Measured properties

Mn (P4132, β, A13, high-temperature phase) by measurement -> unit cell a = 6.313 Å
GeTe (rhombohedral) by measurement -> unit cell a = 4.17 Å, c = 10.66 Å
RhSn2 (D2_b, phase stable below 500 C) by measurement -> unit cell a = 4.487 Å
CaAl2Si2O8 (anorthite) by measurement -> unit cell a = 8.173 Å, b = 12.869 Å, c = 14.165 Å
Mo10PSi5 (I4/mcm, tetragonal) by measurement -> unit cell a = 9.85 Å, c = 4.817 Å
Fe3Zn10 (Im-3m, D8_1) by measurement -> unit cell a = 8.98 Å
Li0.5Fe2.5O4 (spinel, 293 K) by measurement -> unit cell a = 8.33 Å
Sr2AlTaO6 (ceramic, double-cell cubic perovskite) by measurement -> unit cell a = 7.795 Å
Ag8SiO4S2 (tetragonal) by measurement -> unit cell a = 7.005 Å, c = 17.75 Å
PbAs2S4 (sartorite) by measurement -> unit cell a = 19.62 Å, b = 7.89 Å, c = 4.19 Å
FeAl (κ2, cubic, as a phase in Cu-Al-Fe alloy) by measurement -> unit cell a = 2.9 Å
CrP (B31, axes in Pbnm order) by measurement -> unit cell a = 6.017 Å, b = 5.367 Å, c = 3.122 Å
LuH3 (P63/mmc, LaF3 type (tysonite)) by measurement -> unit cell a = 3.558 Å, c = 6.443 Å
NiAs2 (pararammelsbergite, 298 K) by measurement -> unit cell a = 5.772 Å
NaAlSi (P4/nmm, anti-PbFCl type) by measurement -> unit cell a = 4.122 Å, c = 7.363 Å
Ti3.79Mo (Im-3m, powder, bcc, nominal composition, hydrogen-free, annealed, 298 K) by measurement -> unit cell a = 3.241 Å
NaAlSi3O8 (high albite, triclinic) by measurement -> unit cell a = 8.16 Å, b = 12.87 Å, c = 7.106 Å
SmOF (PbCl2 type, metastable, made at high pressure) by measurement -> unit cell a = 3.76 Å, b = 6.25 Å, c = 6.88 Å
Gd3Ba5Cu8O18 by measurement -> unit cell a = 3.851 Å, b = 3.877 Å, c = 31.12 Å
LiNd(SO4)2 (powder, α, monoclinic, unique axis c) by measurement -> unit cell a = 13.71 Å, b = 7.002 Å, c = 6.692 Å
HfMn2 (P63/mmc, powder, MgZn2 type) by measurement -> unit cell a = 4.995 Å, c = 8.213 Å
VP (P63/mmc, NiAs type) by measurement -> unit cell a = 3.18 Å, c = 6.22 Å
La0.8Tb0.2NbO4 (powder, monoclinic) by measurement -> unit cell a = 5.537 Å, b = 11.465 Å, c = 5.191 Å
Mn5Si3 (hexagonal) by measurement -> unit cell a = 6.912 Å, c = 4.81 Å
CuO (powder, monoclinic, crystallite size 27.7 nm, 298 K) by measurement -> unit cell a = 4.682 Å, b = 3.428 Å, c = 5.13 Å
Gd0.021Co4Sb12 (Im-3, polycrystal, skutterudite) by measurement -> unit cell a = 9.041 Å
Ti3O5 by measurement -> unit cell a = 9.75 Å, c = 9.44 Å
KFe3(AlSi3O10)(OH)2 (annite (1M mica)) by measurement -> unit cell b = 9.33 Å
TlYSe2 (monoclinic) by measurement -> unit cell a = 7.27 Å, b = 16.34 Å, c = 4.23 Å
Tl0.5Pb0.5Sr2CaCu2O7 (P4/mmm) by measurement -> unit cell a = 3.802 Å, b = 3.802 Å, c = 12.107 Å
CuSm3SiS7 (hexagonal) by measurement -> unit cell c = 5.68 Å
VTa2O6 (P42/mnm, trirutile) by measurement -> unit cell a = 4.758 Å, c = 9.159 Å